Laboratory data

- Pt(NH3)2I2 (cis, 298 K): formation enthalpy (experimental) -287 kJ/mol
- Cs2SO4 (298 K): formation enthalpy (experimental) -1410 kJ/mol
- KO2 (298.15 K): formation enthalpy (experimental) -285 kJ/mol
- W5Si3: formation enthalpy (experimental) -170 kJ/mol
- VO2 (298 K): formation enthalpy (experimental) -716 kJ/mol
- CoSi (298 K): formation enthalpy (experimental) -100 kJ/mol
- Ca(NO3)2(H2O)4 (monoclinic): formation enthalpy (experimental) -2130 kJ/mol
- PbO (288 K): formation enthalpy (experimental) -220 kJ/mol